Table 5. Band gap of some solids
Material	E_g (eV)
Si3N4	5.05
MgSiO3	8.8